When TiCl2 (CdI2 type, 298 K) is measured, the standard entropy is 21 cal/(mol K).

Researchers measured Al2O3(H2O) (α, 298 K) and found that its standard entropy is 17 cal/(mol K).

Researchers measured K2Al2Si2O8 (298 K) and found that its standard entropy is 64 cal/(mol K).

When NaO2 (298 K) is measured, the standard entropy is 28 cal/(mol K).

Researchers measured Be3N2 (α, 298 K) and found that its standard entropy is 8.2 cal/(mol K).

When ZrS2 (298 K) is measured, the standard entropy is 19 cal/(mol K).

Researchers measured V (298 K) and found that its standard entropy is 7 cal/(mol K).

When P4O10 (298 K) is measured, the standard entropy is 55 cal/(mol K).

When Ca(H2PO4)2(H2O) (298.16 K) is measured, the standard entropy is 62 cal/(mol K).

When PbB2O4 (298 K) is measured, the standard entropy is 31 cal/(mol K).

Researchers measured Mn(IO3)2 (298 K) and found that its standard entropy is 58 cal/(mol K).

When Ga (pseudotetragonal) is measured, the standard entropy is 9.8 cal/(mol K).